Values from experiment

By experiment, one obtains for (Fe0.70Mn0.30)75P16B6Al3 (amorphous) a spin-wave stiffness of 9 meV Å². Measurements on (Fe0.77Cr0.23)75P16B6Al3 (amorphous) yield a spin-wave stiffness of 26 meV Å². By experiment, one obtains for Fe0.65Ni0.35 (fcc, low-temperature value D0) a spin-wave stiffness of 140 meV Å². By experiment, one obtains for Ni (polycrystal, bulk nanocrystalline, electrodeposited, 295 K) a spin-wave stiffness of 370 meV Å².